Laboratory data

In the laboratory, Pt0.823Ru0.177 shows a density of 20.1 g/cm³.

In the laboratory, K2Ag2Sn2Se6 (tetragonal, calculated from X-ray cell) shows a density of 4.929 g/cm³.

According to lab measurements, Tl (initial density of shock samples) has a density of 11.84 g/cm³.

According to lab measurements, MoSi2 (I4/mmm, tetragonal) has a density of 6.24 g/cm³.

In the laboratory, Al5.03Ge0.97Pb0.15Nd0.06O9.71 (P21212, mullite) shows a density of 3.79 g/cm³.

In the laboratory, Ca6Si2(OH)12(CO3)2(SO4)2(H2O)24 (P63, thaumasite, X-ray density) shows a density of 1.88 g/cm³.

In the laboratory, SO2(NH2)2 (orthorhombic) shows a density of 1.807 g/cm³.

According to lab measurements, DyCl3 (monoclinic, 298 K) has a density of 3.59 g/cm³.

According to lab measurements, CdFe2O4 (Fd-3m, spinel) has a density of 5.76 g/cm³.

According to lab measurements, Cu(IO3)2 (monoclinic) has a density of 5.24 g/cm³.

In the laboratory, GaN (hexagonal, 293 K) shows a density of 6.1 g/cm³.

In the laboratory, Ni(NH3)6Br2 shows a density of 1.84 g/cm³.